Values from experiment

composition & method & density [g/cm³] \\
\hline
Sb2O3 (orthorhombic) & experiment & 5.67 \\
Cu (commercial purity, copper 110) & experiment & 8.9 \\
Na2SO4(H2O)10 (mirabilite, printed as relative density) & experiment & 1.48 \\
(ZrO2)0.98(Y2O3)0.02 (ceramic, tetragonal, hot pressed, 2 mol% Y2O3 overall from mixed powders) & experiment & 6.06 \\
Cd2(OH)2SO4 (C2/c, β) & experiment & 4.56 \\
FePO4 & experiment & 3.04 \\
SrCl2 (given as specific gravity) & experiment & 3.05 \\
Ru & experiment & 12 \\
Co (P63/mmc, hcp, X-ray density, quenched from 400 C) & experiment & 8.832 \\
MgCO3 (R-3c, magnesite, 298 K) & experiment & 2.96 \\
SrB8O11(OH)4 (P21, strontioborite) & experiment & 2.4 \\
FeTiO3 (ilmenite, specific gravity) & experiment & 4.5 \\
U5Sb4 (hexagonal) & experiment & 12.14 \\
Re7B3 (hexagonal, theoretical density) & experiment & 18.63 \\
AgCl (cubic) & experiment & 5.59 \\
ZnSb (orthorhombic, specific gravity) & experiment & 6.384 \\